Fe (γ, chemical diffusion, solid solution range, for S, 1473 to 1625 K) | measured | activation energy of diffusion 53.4 kcal/mol
Co0.806Ni0.194 (for Ni, 1436 to 1683 K) | measured | activation energy of diffusion 68.2 kcal/mol
KAlSi3O8 (microcline, for O) | measured | activation energy of diffusion 29.6 kcal/mol
C (graphite, for B, in the basal plane, 1970 to 2760 K) | measured | activation energy of diffusion 157 kcal/mol
KAl3Si3O10(OH)2 (muscovite, for Ar) | measured | activation energy of diffusion 56 kcal/mol
Zr (polycrystal, β, first of two listed Arrhenius terms, for Mo, 1173 to 1908 K) | measured | activation energy of diffusion 35.2 kcal/mol
Ta (for N) | measured | activation energy of diffusion 37.8 kcal/mol
Ti (polycrystal, beta, low-energy term of two-exponential fit, for Ti, 1173 to 1813 K) | measured | activation energy of diffusion 31.2 kcal/mol
Ni (for H, 433 to 773 K) | measured | activation energy of diffusion 10.1 kcal/mol
Co0.0003Ni0.9997 (polycrystal, contains 0.1-0.2% Mg, for Co, 1423 to 1663 K) | measured | activation energy of diffusion 64.9 kcal/mol
Ti (Im-3m, β, for Ti, 1673 to 1923 K) | measured | activation energy of diffusion 45 kcal/mol
Ti (Im-3m, β (bcc), high-temperature range of non-Arrhenius data, single-process fit, for Mo, 1673 to 1923 K) | measured | activation energy of diffusion 47 kcal/mol